Reported measurements

## Nd0.5Sr0.5MnO3 (approximate; first-order transition from ferromagnetic metal to charge-ordered CE-type antiferromagnet)
Experimental results
Néel temperature: 150 K

## Fe0.26W0.74O2.22F0.78 (FeF3 type, hexagonal)
Experimental results
Néel temperature: 62 K

## Pr (P63/mmc, α-dcph)
Experimental results
Néel temperature: 0.06 K

## Tb85Y15
Experimental results
Néel temperature: 204 K

## YBa2Cu3O6.24 (powder, orthorhombic)
Experimental results
Néel temperature: 20 K

## MnNiGe (Pnma, TiNiSi type)
Experimental results
Néel temperature: 356 K

## CuFeCl4
Experimental results
Néel temperature: 20.5 K

## CuCl2(H2O)2
Experimental results
Néel temperature: 4.357 K

## CeC2
Experimental results
Néel temperature: 30 K

## Mn3Zn0.41Ag0.41N (onset on cooling, complete at 220 K)
Experimental results
Néel temperature: 235 K

## DyRu2Ge2
Experimental results
Néel temperature: 22 K

## FeI2
Experimental results
Néel temperature: 9.3 K

## CuClLaTa2O7 (P4/mmm)
Experimental results
Néel temperature: 7 K

## Tb (onset of paramagnetic regime; ferromagnetic at lower temperature)
Experimental results
Néel temperature: 230 K

## V2O3 (R-3c, trigonal, coincides with metal-semiconductor transition)
Experimental results
Néel temperature: 150 K

## FeF2
Experimental results
Néel temperature: 78.26 K

## Sr2MnO4 (I4/mmm, β, K2NiF4 type, approximate)
Experimental results
Néel temperature: 170 K

## KMnCl3 (α)
Experimental results
Néel temperature: 98 K

## Nd2S3 (Pnma, α)
Experimental results
Néel temperature: 2.75 K

## CsCuCl3
Experimental results
Néel temperature: 10.4 K

## NaHoMnWO6 (P21)
Experimental results
Néel temperature: 11 K

## BiFeO3 (perovskite)
Experimental results
Néel temperature: 653 K

## Fe2O3 (crystalline, antiferromagnetic form)
Experimental results
Néel temperature: 950 K

## Mn3GaN
Experimental results
Néel temperature: 298 K